Laboratory data

## Pd2ZrAl (Fm-3m, polycrystal, L2_1 Heusler)
Experimental results
unit cell: a = 6.41 Å

## Al3Mg2 (cubic)
Experimental results
unit cell: a = 28.28 Å

## NbN (P-6m2, WC type, N-deficient, NbN0.80-NbN0.90)
Experimental results
unit cell: a = 2.95 Å, c = 2.77 Å

## Pb24Ag0.2Sn8.8Sb7.8Fe3.74S55.6 (potosiite, H component of misfit layer structure)
Experimental results
unit cell: b = 3.7 Å

## GdCo5 (hexagonal RT5 structure)
Experimental results
unit cell: c = 3.97 Å

## Sr(NO2)2(H2O) (monoclinic)
Experimental results
unit cell: a = 12.58 Å, b = 8.95 Å, c = 4.49 Å

## Ga2S3 (P63mc, β, wurtzite type)
Experimental results
unit cell: a = 3.68 Å, c = 6.03 Å

## Er4Ni13C4
Experimental results
unit cell: a = 11.97 Å, b = 11.69 Å, c = 3.86 Å

## CoFe (cP2)
Experimental results
unit cell: a = 2.86 Å

## PrBa2Cu2.4Co0.6O7 (ceramic, oxygen content 7-δ)
Experimental results
unit cell: a = 3.93 Å, b = 3.94 Å, c = 11.72 Å

## NbS2Cl2 (monoclinic, F2/m setting)
Experimental results
unit cell: a = 12.6 Å, b = 11.11 Å, c = 6.3 Å

## Sn (tetragonal cell, a = b)
Experimental results
unit cell: a = 5.83 Å

## Pb19Sb13S35Cl7 (ardaite)
Experimental results
unit cell: a = 22.09 Å, b = 21.11 Å, c = 8.05 Å

## KAlSi3O8 (I4/m, hollandite)
Experimental results
unit cell: a = 9.31 Å, c = 2.72 Å

## Pb10(PO4)6Cl2 (P63/m, apatite)
Experimental results
unit cell: c = 7.33 Å

## AlOOH (boehmite)
Experimental results
unit cell: a = 3.7 Å, b = 12.23 Å, c = 2.87 Å

## Ca0.83Ce0.17ZrTi1.66Al0.34O7 (powder, zirconolite-2M)
Experimental results
unit cell: a = 12.44 Å, b = 7.24 Å, c = 11.34 Å

## Al3Zr (Pm-3m, L1_2, metastable precipitates in rapidly solidified Al-Zr alloy)
Experimental results
unit cell: a = 4.05 Å

## PbBi2S4 (galenobismutite, orthorhombic)
Experimental results
unit cell: b = 14.59 Å

## EuLiO2 (δ-RELiO2 (ZrO2 type))
Experimental results
unit cell: a = 5.68 Å, b = 5.99 Å, c = 5.66 Å

## Co2Si (C37, Pbnm setting)
Experimental results
unit cell: a = 7.1 Å, b = 4.91 Å, c = 3.73 Å

## Tl2Se
Experimental results
unit cell: a = 8.54 Å, c = 12.71 Å

## Nb3Sn (Pm-3n, A15, 1.7 um layers in multifilamentary Cu-Sn composite wire)
Experimental results
unit cell: a = 5.28 Å

## Ba(Zn0.33Ta0.67)O3 (hexagonal ordered Ba(Sr0.33Ta0.67)O3 type)
Experimental results
unit cell: a = 5.78 Å, c = 7.1 Å